Values from experiment

[lab-measured] SrTaO2N (powder, diffuse reflectance onset): optical gap = 2.1 eV
[lab-measured] AlN (amorphous, film, Tauc gap, DC-sputtered, optical transmission): optical gap = 4.96 eV
[lab-measured] ZnO (film, undoped, sputtered at 500 C, optical absorption): optical gap = 3.27 eV
[lab-measured] Cr2O3 (film, direct, sputtered at 250 °C, annealed at 500 °C, UV-vis absorption): optical gap = 3.1 eV
[lab-measured] Ga2O3 (mostly optical gaps, may exceed electronic gap): optical gap = 4.6 eV
[lab-measured] YBa2Cu3O6 (tetragonal, charge-transfer gap of semiconducting phase): optical gap = 1.7 eV
[lab-measured] SiC (6H, excitonic gap, wavelength modulated absorption): optical gap = 3.02 eV
[lab-measured] ZnO (film, sol-gel film): optical gap = 3.24 eV
[lab-measured] Cu2O (film, SILAR film, as deposited, 14 nm crystallites): optical gap = 2.2 eV
[lab-measured] CuGaSe2 (film, Cu-poor, Cu:Ga:Se = 23.3:25.7:51, co-evaporated): optical gap = 1.68 eV
[lab-measured] Cu3BiS3 (film, orthorhombic, p-type, approximate value, spectral transmittance): optical gap = 1.41 eV
[lab-measured] LaTaON2 (powder, perovskite, diffuse reflectance): optical gap = 1.9 eV
[lab-measured] Bi2Sn2O7 (powder, Tauc plot, hydrothermal powder, UV-vis diffuse reflectance): optical gap = 2.75 eV
[lab-measured] CdS (powder, direct, bulk powder, photoacoustic spectroscopy): optical gap = 2.39 eV
[lab-measured] In2O3 (film, 1.9e+19 carriers per cm³, Sn-doped, 10 wt% SnO2 target, deposited at room temperature): optical gap = 3.54 eV
[lab-measured] HfO2 (film, sputtered Hf thermally oxidized, spectroscopic ellipsometry): optical gap = 5.2 eV
[lab-measured] Ge15Se85 (amorphous, film, evaporated, as-deposited, Tauc plot): optical gap = 2.02 eV
[lab-measured] VO2 (P21/c, monoclinic, approximate, low-temperature phase): optical gap = 0.7 eV
[lab-measured] Ge2Sb2Te5 (film, fcc, RF magnetron sputtered): optical gap = 0.5 eV
[lab-measured] Ga2O3 (β, along [010]): optical gap = 4.85 eV
[lab-measured] Bi12SiO20 (I23, sillenite, approximate, uncertainty 0.5 eV): optical gap = 3.2 eV
[lab-measured] Mo0.8W0.2S2 (monolayer, direct, exfoliated monolayer, photoluminescence gap, photoluminescence): optical gap = 1.82 eV
[lab-measured] Si0.88H0.12 (amorphous, film, a-Si:H, 12 at% H, glow discharge, deposited at 300 C, Tauc plot): optical gap = 1.81 eV
[lab-measured] GaAs (amorphous, film, flash-evaporated, annealed at 230 °C, spectrophotometry and PDS): optical gap = 1.15 eV